Values from experiment

NbO2 (600 K) | experimental | electron mobility 0.5 cm²/(V s)
AgBr (Fm-3m, NaCl structure, 300 K) | experimental | electron mobility 60 cm²/(V s)
Si (Fd-3m, diamond, intrinsic material, 300 K) | experimental | electron mobility 1340 cm²/(V s)
GaSb (polycrystal, 1.2e+16 carriers per cm³, n-type, Te-doped, highly compensated, 300 K) | experimental | electron mobility 39.65 cm²/(V s)
CoSi (P213, approximate value, undoped n-type semimetal, 298 K) | experimental | electron mobility 100 cm²/(V s)
CuInS2 (3e+16 carriers per cm³, n-type, annealed under S or Se deficiency) | experimental | electron mobility 200 cm²/(V s)
Ga0.67Al0.33As (film, MBE, Si-doped, approximate value, Hall, 300 K) | experimental | electron mobility 250 cm²/(V s)
ZnO (1e+17 carriers per cm³, n-type, gas-phase grown, approximate carrier density, Hall, 298 K) | experimental | electron mobility 205 cm²/(V s)
GaSb (n-type, donors 1e18 per cm3 or more) | experimental | electron mobility 4000 cm²/(V s)
InP (F-43m, zincblende, 77 K) | experimental | electron mobility 131600 cm²/(V s)
ZnO (film, undoped, RF sputtered film, approximate value, Hall) | experimental | electron mobility 30 cm²/(V s)
FeB29.5 (R-3m, 7.6e+18 carriers per cm³, β-rhombohedral, n-type, formal value from Hall coefficient and conductivity, Hall, 300 K) | experimental | electron mobility 0.58 cm²/(V s)
ZnO (approximate value, Hall, 298 K) | experimental | electron mobility 230 cm²/(V s)
SnO2 (film, doped with 1.5 mole % Sb, spray hydrolysis at 700 C, Hall) | experimental | electron mobility 20 cm²/(V s)
ZnO (film, approximate, highest value among undoped MBE films on sapphire, in the basal plane, Hall, 300 K) | experimental | electron mobility 150 cm²/(V s)
SiC (film, polycrystalline film, electron beam evaporated at 900 C, undoped n-type, carriers 5e16 to 5e17 cm-3, Hall) | experimental | electron mobility 20 cm²/(V s)
AlAs (F-43m, zincblende, donor density about 1e17 cm-3, 300 K) | experimental | electron mobility 400 cm²/(V s)
CdO (1e+20 carriers per cm³, Hall, 298 K) | experimental | electron mobility 250 cm²/(V s)
CdO (film, 5.4e+20 carriers per cm³, In-doped, pulsed laser deposited at 300 °C on quartz glass, Hall) | experimental | electron mobility 101.43 cm²/(V s)
PbSe (Fm-3m, rock-salt, 300 K) | experimental | electron mobility 1400 cm²/(V s)
InP (n-type, donor density 1e17 cm-3, 300 K) | experimental | electron mobility 3200 cm²/(V s)
Sn (Fd-3m, α (grey tin), approximate, 298 K) | experimental | electron mobility 1400 cm²/(V s)
Si (film, 2.5e+20 carriers per cm³, phosphorus-doped polycrystalline PECVD film, Hall) | experimental | electron mobility 27.74 cm²/(V s)
InAs (boat grown, est. impurities 2e16 cm-3, 77 K) | experimental | electron mobility 67000 cm²/(V s)